Reported measurements

composition & method & heat of fusion [kJ/mol] \\
\hline
MgO & experiment & 77.5 \\